Researchers measured Na2SO3 (at 589 nm, hexagonal, single listed value) and found that its refractive index is 1.565.

When Mg5(SiO4)2(OH)2 (P21/c, at 589 nm, chondrodite, synthetic, greatest principal value) is measured, the refractive index is 1.658.

Researchers measured MnCO3 (at 589 nm, rhodochrosite, mean of highest and lowest indices) and found that its refractive index is 1.71.

When CaH4(PO4)2 (at 589 nm, least principal value) is measured, the refractive index is 1.548.